Experimental results

Q: What static permittivity has been measured for LiTaO3 (constant stress (unclamped), along c)?
A: 45.

Task: give the experimental result for LiTaO3 (SAW substrate).
Answer: static permittivity 44

Task: give the experimental result for BaTiO3 (unclamped, along c).
Answer: static permittivity 135

Task: give the experimental result for Bi0.5Pb0.5Gd0.1Fe0.4Ti0.5O3 (ceramic, tetragonal perovskite, at 100 kHz, 298 K).
Answer: static permittivity 236

Q: What static permittivity has been measured for RbH2AsO4 (unclamped (constant stress), along c)?
A: 27.

Q: What static permittivity has been measured for Ba3Zn0.3Co0.7NbTaO9 (P-3m1, ceramic, 1:2 ordered hexagonal perovskite, at microwave frequency, sintered at 1400 °C for 5 h)?
A: 34.

Q: What static permittivity has been measured for Pb(Zr0.3Ti0.7)O3 (film, at 1 kHz, sol-gel film)?
A: 365.

Q: What static permittivity has been measured for CdSe (P63mc, wurtzite, direction not indicated, 300 K)?
A: 9.3.

Q: What static permittivity has been measured for Bi0.7Ba0.3Fe0.7Ti0.3O3 (ceramic, doped with 1.0 mol% Mn)?
A: 740.

Q: What static permittivity has been measured for Gd2Zr2O7 (Fd-3m, pyrochlore)?
A: 33.

Q: What static permittivity has been measured for SrTiO3 (low electric field, approximate value, 298 K)?
A: 300.

Q: What static permittivity has been measured for Ba0.7Bi0.15Na0.15TiO3 (ceramic, at 1 kHz, 298 K)?
A: 960.

Task: give the experimental result for BaSO4 (baryte, along a).
Answer: static permittivity 7.7

Task: give the experimental result for SiO2 (quartz, constant stress, in the basal plane).
Answer: static permittivity 4.5

Q: What static permittivity has been measured for Nb2O5 (amorphous, film, anodic oxide film)?
A: 41.

Task: give the experimental result for GdScO3 (orthorhombic perovskite, 298 K).
Answer: static permittivity 21